Laboratory data

composition	Vickers hardness (experimental) [kgf/mm²]
Ru (polycrystal, wrought and annealed at 1500 C, 99.9% pure)	350
YB6	3260
Rh0.38Cu0.62 (microhardness, HV0.02)	304
Au (film, electroplated bump, as-deposited)	123
B4C (ceramic, HV1, dense)	3700
Ag (Fm-3m, fcc)	26
VC (load 0.05 kgf)	2944
W (Im-3m, bcc, annealed, 298 K)	350
Mo0.952Pt0.048 (411 K)	619
W2C (microhardness)	3000
FeSbS (gudmundite, 50 g load, natural mineral)	570
Cu0.656Zn0.344 (polycrystal, annealed commercial brass)	65
Fe2B (film, diffusion boride layer on ARMCO iron, microhardness)	1625
Bi (natural mineral, mean)	18
Pu (P21/m, polycrystal, alpha, average of tensile specimens, 10 kg load, 298 K)	265
CuBiS2 (emplectite, natural mineral, 100 g load, perpendicular to elongation)	222
TiC (film, approximate, PVD coating on high-speed steel)	3000
Fe80Si10B10 (amorphous)	813
ZnSe (F-43m, zinc blende, 1 kg load)	112
TaN (ϵ)	1110
CaCO3 (R-3c, calcite, 50 g load)	136
YTaO4 (M)	378
W2C (microhardness, load-dependent, approximate guide value)	3000
Zr0.8Tm0.2O1.9 (Fm-3m, polycrystal, cubic fluorite, arc-melted, 50 g load, nominal composition)	1450
Zr0.43Al0.57O1.715 (amorphous, approximate, powder compact hot pressed at 600 C and 750 MPa, no hold)	170
Nb (soft, sintered)	40
Mo0.9889Os0.0111 (411 K)	149
Ru (P63/mmc, (10-10) face, hcp, highest value on prismatic plane)	480
Pd (annealed bulk metal, 298 K)	37
NiAs (niccolite, isotropic sections)	446
Mo0.9669Ir0.0331 (186 K)	512
Fe2O3 (R-3c, corundum structure, microhardness)	1009